Experimental results

As measured, NaAlSi3O8 (low albite, 298 K) is found to have a heat capacity of 205.1 J/(mol K). As measured, Ag (298 K) is found to have a heat capacity of 25.62 J/(mol K). BeO (298 K) was studied experimentally, and its heat capacity equals 25.53 J/(mol K). HgSe (300 K) was studied experimentally, and its heat capacity equals 49.8 J/(mol K). KO2 (298 K) was studied experimentally, and its heat capacity equals 77.49 J/(mol K). As measured, Cr2O3 (298.15 K) is found to have a heat capacity of 120.36 J/(mol K). As measured, Sc2O3 (cubic) is found to have a heat capacity of 94 J/(mol K). Sb (mean over 0-100 C, 273 to 373 K) was studied experimentally, and its heat capacity equals 25.4 J/(mol K). As measured, Al2SiO5 (sillimanite, 298 K) is found to have a heat capacity of 124.52 J/(mol K). Pt (298.15 K) was studied experimentally, and its heat capacity equals 26.14 J/(mol K). U (specific heat) was studied experimentally, and its heat capacity equals 27.5 J/(mol K). As measured, Bi (historical Dulong-Petit data) is found to have a heat capacity of 25.1 J/(mol K). As measured, Th (α, 298.15 K) is found to have a heat capacity of 27.32 J/(mol K). MgNi2 (mean over 18-100 C, 291 to 373 K) was studied experimentally, and its heat capacity equals 74.4 J/(mol K). MgSiF6(H2O)6 (just below phase transition near 300 K, 298.07 K) was studied experimentally, and its heat capacity equals 432.5 J/(mol K). As measured, Ge (298 K) is found to have a heat capacity of 23 J/(mol K).